composition, source, transverse speed of sound [km/s]
"ZnSe (cubic, along [100], 300 K)", measured, 2.75